compound & method & linear thermal expansion coefficient [10⁻⁶/K] \\
\hline
ZrMo2O8 (trigonal, along a, 298 to 973 K) & experiment & -5 \\
CuAlTe2 (I-42d, powder, chalcopyrite, along c, 298 K) & experiment & 5.67 \\
Na (Im-3m, bcc) & experiment & 62.2 \\
TiO2 (tetragonal) & experiment & 8.85 \\
TaBe12 (polycrystal, 300 to 589 K) & experiment & 10.4 \\
LaB6 (mean from 293 K to between 773 and 1073 K, 293 K) & experiment & 6.4 \\
Cu0.792Ni0.208 (19.5 wt% Ni, 91 to 273 K) & experiment & 13 \\
Fe2Si2O6 (orthoferrosilite, mean from room temperature, along a) & experiment & 11.2 \\
LiAlSi2O6 (beta spodumene) & experiment & 0.9 \\
ZrC (200 K) & experiment & 5.8 \\
Se (amorphous, vitreous, 295 K) & experiment & 49 \\
Cu (slope at 0 C from quadratic length fit, 273 K) & experiment & 16.1 \\
Si3N4 (amorphous, film, mask membrane, may be nonstoichiometric) & experiment & 2.7 \\
MgO (ceramic, periclase, 298 K) & experiment & 11 \\
Gd1.86Ca0.14Ti2O7 (ceramic, pyrochlore, oxygen-deficient, O7-delta, 400 to 1300 K) & experiment & 10.4 \\
SiO2 (tridymite, well-ordered tridymite S, untreated, mean over axes, 773 to 873 K) & experiment & -3 \\
Pu (at STP) & experiment & 54 \\
LiGaO2 (β, orthorhombic, along b) & experiment & 11 \\
TaC & experiment & 6.8 \\
ZnS (CVD) & experiment & 7.85 \\
Al2O3 (ceramic, α, Lucalox, translucent, small MgO addition) & experiment & 6.5 \\
LaNb0.8Ta0.2O4 (C2/c, monoclinic fergusonite-type, average below the monoclinic-tetragonal transition) & experiment & 15.7 \\
Ba8Ag6Ge40 (powder, clathrate type I, 100 to 400 K) & experiment & 13.86 \\
Ti (polycrystal, commercially pure, ASTM grade 4, 143 to 293 K) & experiment & 5.9 \\